Values from experiment

- CuBr (approximate): band gap (experimental) 3.0 eV
- Ru0.5Pd0.5Sb3 (skutterudite, approximate): band gap (experimental) 0.6 eV
- CdS (cubic, direct): band gap (experimental) 2.5 eV
- AgCl (Fm-3m, NaCl type): band gap (experimental) 3.0 eV
- Si (0 K): band gap (experimental) 1.17 eV
- HfO2 (P21/c, monoclinic): band gap (experimental) 5.7 eV
- SnS (film, orthorhombic, indirect, chemical bath deposited at 27 °C): band gap (experimental) 1.05 eV
- In0.15Ga0.85As (direct, strain relieved, Varshni fit extrapolated to 0 K, photoreflectance, 0 K): band gap (experimental) 1.28 eV
- GaAs (zincblende, 298 K): band gap (experimental) 1.42 eV
- Ag2SnSe3 (photoelectric gap, photoconductivity, 77 K): band gap (experimental) 0.84 eV
- Li2ZnGeSe4 (monoclinic, approximate value): band gap (experimental) 2.5 eV
- Si (300 K): band gap (experimental) 1.11 eV
- CdSe (direct, 300 K): band gap (experimental) 1.74 eV
- CuGaS2 (chalcopyrite, direct, 298 K): band gap (experimental) 2.53 eV
- CuInS0.5Se1.5 (film, spray pyrolysis): band gap (experimental) 1.0 eV
- AlN (hexagonal, a-plane crystal, exciton energy plus estimated 48 meV binding energy, polarized reflection, 6 K): band gap (experimental) 6.08 eV